Laboratory data

- EuErCuS3: magnetic order (lab-measured) ferrimagnetic
- ErCu3Fe4O12 (perovskite): magnetic order (lab-measured) ferrimagnetic